How wide is the energy gap in dimagnesium silicide (Mg₂Si)? It's around 0.78 eV. It takes 2.0 eV to lift an electron across the energy gap of magnesium germanium diphosphide.